Values from experiment

formula, source, longitudinal speed of sound [km/s]
"KI (along [110], 295.15 K)", measured, 2.472
Cu0.71Zn0.29 (298 K), measured, 4.7
"Ca3Al2Si3O12 (Ia-3d, grossular, Voigt-Reuss-Hill average, 298 K)", measured, 9.31
Al2O3 (293 K), measured, 10.84
"MgSiO3 (orthorhombic perovskite, direction given as direction cosines to a, b, c, along [0.0314 -0.0375 0.9988], 298 K)", measured, 10.23
Pd80P20 (amorphous), measured, 4.3
"GaN (P63mc, wurtzite, derived from elastic constants, along [001])", measured, 8.04
Au, measured, 3.251